Reported measurements

When La0.3Ca0.7MnO3 is measured, the magnetic order is antiferromagnetic.
When EuS (fcc) is measured, the magnetic order is ferromagnetic.
When Lu2Fe17 (low-temperature state, helimagnetic at higher temperature) is measured, the magnetic order is ferromagnetic.
When Mn5Ge3 is measured, the magnetic order is ferromagnetic.
When TmNiO3 (orthorhombic) is measured, the magnetic order is antiferromagnetic.
When AgCrSe2 (rhombohedral) is measured, the magnetic order is antiferromagnetic.
Researchers measured CoCrFeNi (fcc, homogenised, 5 K) and found that its magnetic order is ferromagnetic.
Researchers measured Mn2Au (collinear) and found that its magnetic order is antiferromagnetic.
When Nd0.67Ba0.33Mn0.98Fe0.02O3 (polycrystal) is measured, the magnetic order is ferromagnetic.
Researchers measured Pd2MnIn (Fm-3m, cubic) and found that its magnetic order is antiferromagnetic.
Researchers measured ErBa2Cu4O8 (R1-2-4 structure, 3-D ordering of Er moments) and found that its magnetic order is antiferromagnetic.
When NiVO3 (triclinic distorted corundum) is measured, the magnetic order is antiferromagnetic.
Researchers measured Mn3GaC (Pm-3m, cubic antiperovskite, low-temperature phase, wave vector (1/2,1/2,1/2); ferromagnetic at higher temperature) and found that its magnetic order is antiferromagnetic.
When PuSb (NaCl type) is measured, the magnetic order is ferromagnetic.
When UPd2Si2 (I4/mmm, ThCr2Si2 type) is measured, the magnetic order is antiferromagnetic.
Researchers measured Fe2TiO4 (ulvöspinel) and found that its magnetic order is ferrimagnetic.
When TmFeO3 (Pnma, orthorhombic perovskite, Fe sublattice, canted with weak ferromagnetism) is measured, the magnetic order is antiferromagnetic.
Researchers measured LaBaCo2O6 (ordered perovskite) and found that its magnetic order is ferromagnetic.
When Fe0.3333TiS2 is measured, the magnetic order is ferromagnetic.
Researchers measured Co2FeAl (Fm-3m, Heusler (L2_1)) and found that its magnetic order is ferromagnetic.
Researchers measured EuH2 and found that its magnetic order is ferromagnetic.
Researchers measured NpNiSi2 and found that its magnetic order is ferromagnetic.
Researchers measured Li3Fe2(PO4)3 (α) and found that its magnetic order is antiferromagnetic.
Researchers measured Pr0.5Sr0.38Ca0.12MnO3 (perovskite) and found that its magnetic order is antiferromagnetic.
When GeNi2O4 (spinel) is measured, the magnetic order is antiferromagnetic.
Researchers measured ErRh4B4 (reentrant superconductor, below about 1 K) and found that its magnetic order is ferromagnetic.
Researchers measured CsCoCl3(H2O)2 (canted) and found that its magnetic order is antiferromagnetic.
Researchers measured LaCoO3 (film, epitaxially strained film on LaAlO3, low temperature; not seen in bulk) and found that its magnetic order is ferromagnetic.
Researchers measured Mn3Sn (P63/mmc, hexagonal DO19, triangular, weak net moment) and found that its magnetic order is antiferromagnetic.
Researchers measured ErRh4B4 (normal-state ferromagnet below 0.92 K) and found that its magnetic order is ferromagnetic.
Researchers measured Mn2.4Pt0.6Ga (compensated) and found that its magnetic order is ferrimagnetic.
Researchers measured FeAs and found that its magnetic order is antiferromagnetic.